Laboratory data

[experimental] In10Sn6S21: monoclinic angle β = 95.44 °
[experimental] RbBa2SnS4Cl (monoclinic): monoclinic angle β = 90.144 °
[experimental] H2SO4(H2O): monoclinic angle β = 105.8 °
[experimental] NbS2Cl2 (NbS2Cl2 type, monoclinic, F2/m setting, Z = 8): monoclinic angle β = 96.9 °
[experimental] Mg9(SiO4)4F2 (clinohumite, monoclinic): monoclinic angle β = 100.83 °
[experimental] AuAl (distorted MnP type, monoclinic): monoclinic angle β = 93 °
[experimental] TlSb4.36As0.64S8 (parapierrotite): monoclinic angle β = 91.96 °
[experimental] Cs2Cr2O7: monoclinic angle β = 97.61 °